Reported measurements

Experiment gives As2S3 (amorphous, at 644 nm, 298 K) a refractive index of 2.5976.
Experiments find that FeRb(SO4)2(H2O)12 (at 589 nm, 298 K) has a refractive index of 1.4823.
Experiments find that Ge2Sb2.5Te5 (film, at 830 nm, crystalline state) has a refractive index of 5.7.
Experiment gives Ca2BaSi3O9 (at 656.3 nm, along c) a refractive index of 1.664.
Experiment gives TiN0.2C0.8 (at 600 nm) a refractive index of 2.55.
Experiment gives AlPO4 (at 589 nm, rhombohedral, along c, 298 K) a refractive index of 1.5338.
Experiments find that NiSb2(OH)12(H2O)6 (at 589 nm, bottinoite, in the basal plane) has a refractive index of 1.6.
Experiments find that KI has a refractive index of 1.68.